Experimental results

Experiments find that Ni3Al has a melting point of 1380 °C.

Experiments find that Pb (99.9% chemical lead, trace Cu and Ag) has a melting point of 325.6 °C.

Experiments find that Dy has a melting point of 1413 °C.

Experiments find that ThGe1.5 has a melting point of 1700 °C.

Experiments find that Pt0.899Ir0.101 has a melting point of 1788 °C.

Experiment gives PCl5 a melting point of 166.4 °C.

Experiment gives BiSb a melting point of 475 °C.

Experiments find that NH3OHCl (monoclinic) has a melting point of 150.5 °C.

Experiment gives K3TiCl6 (congruent) a melting point of 762 °C.

Experiment gives NaMnCl3 a melting point of 428 °C.

Experiments find that Rb0.69Pb3.68Bi11.31Se21 (monoclinic) has a melting point of 680 °C.

Experiment gives BaAl12O19 a melting point of 1860 °C.

Experiments find that Zn(ClO4)2(H2O)6 (orthorhombic) has a melting point of 105 °C.

Experiment gives Pt0.779Rh0.221 (Pt-13 wt% Rh alloy) a melting point of 1860 °C.

Experiments find that VF2 has a melting point of 1490 °C.

Experiments find that PbCl4 has a melting point of -15 °C.

Experiment gives TiP (hexagonal) a melting point of 1990 °C.

Experiments find that InSbSe3 (incongruent) has a melting point of 750 °C.

Experiment gives Rh a melting point of 1963 °C.

Experiments find that Zn3BPO7 (approximate) has a melting point of 930 °C.

Experiments find that HfSi has a melting point of 2100 °C.

Experiments find that Yb2O3 (cubic) has a melting point of 2355 °C.

Experiment gives LiGd(SO4)2 (incongruent) a melting point of 788 °C.

Experiment gives La2SiO5 a melting point of 1930 °C.

Experiments find that NH4HS (P4/nmm, B10) has a melting point of 118 °C.

Experiment gives TaB2 (hexagonal) a melting point of 3200 °C.

Experiment gives Ga4Sm9 (incongruent) a melting point of 873 °C.

Experiment gives CaB2O4 a melting point of 1154 °C.

Experiments find that P4S7 has a melting point of 310 °C.

Experiment gives Cu2In2SiS6 (monoclinic, incongruent) a melting point of 960 °C.

Experiments find that HBO2 (cubic (HBO2 I)) has a melting point of 236 °C.

Experiment gives Ag (freezing point) a melting point of 960.8 °C.